Al2O3 (R-3c, corundum, from specific gravity of mineral) was studied experimentally, and its density equals 4 g/cm³.

As measured, Si3N4 (ceramic, indicative value, varies with processing and porosity) is found to have a density of 3.2 g/cm³.